Experimental results

composition & method & heat of fusion [kJ/mol] \\
\hline
MnO & experiment & 44 \\
Au (fcc) & experiment & 13 \\